Researchers measured Gd7Rh3 (Curie-Weiss fit above 470 K) and found that its Curie-Weiss temperature is 175 K.
When (NH4)2Fe(SO4)2(H2O)6 is measured, the Curie-Weiss temperature is -3 K.
When HoAlO3 (powder, Curie-Weiss fit, 350 to 650 K) is measured, the Curie-Weiss temperature is -44 K.
Researchers measured Tb2(SO4)3(H2O)8 (polycrystal, Curie-Weiss fit 83.5-288.7 K) and found that its Curie-Weiss temperature is -16.3 K.
Researchers measured Gd2Sn2O7 (approximate) and found that its Curie-Weiss temperature is -10 K.
Researchers measured Fe0.1989Co0.8011Cl2 (in the basal plane) and found that its Curie-Weiss temperature is 17.2 K.
Researchers measured K2CuF4 (K2NiF4 type, along a) and found that its Curie-Weiss temperature is 18 K.
Researchers measured Fe0.87Co0.13S and found that its Curie-Weiss temperature is -1045 K.
Researchers measured XeMnF10 and found that its Curie-Weiss temperature is -8 K.
Researchers measured HoNi2Si2 and found that its Curie-Weiss temperature is 0 K.
Researchers measured Er6Mn23 and found that its Curie-Weiss temperature is 30 K.
When BaMnF4 is measured, the Curie-Weiss temperature is -40 K.
Researchers measured FeO (Curie-Weiss fit, 970-1500 K) and found that its Curie-Weiss temperature is -10 K.
When ErOs2Si2 is measured, the Curie-Weiss temperature is -16 K.
Researchers measured EuS0.9985Cl0.0015 (Fm-3m, rock-salt) and found that its Curie-Weiss temperature is 25 K.
Researchers measured YCo4B and found that its Curie-Weiss temperature is 392 K.